Laboratory data

By experiment, one obtains for Dy (low-temperature saturation in applied field, 0 K) a saturation moment per atom of 10 μB. By experiment, one obtains for Dy a saturation moment per atom of 10 μB.